Values from experiment

- DyCo2Ge2 (I4/mmm, ThCr2Si2 type): Néel temperature (experimental) 16 K
- YBa2Fe3O8 (P4/mmm, approximate, typical of the series): Néel temperature (experimental) 650 K
- U0.5Ho0.5Ga2 (P6/mmm, AlB2 type): Néel temperature (experimental) 16 K
- Sr2MgOsO6 (double perovskite): Néel temperature (experimental) 110 K